Reported measurements

compound, source, defect level above the valence band [meV]
"In0.04Ga0.96N (film, acceptor, thermal activation energy, for Mg)", measured, 141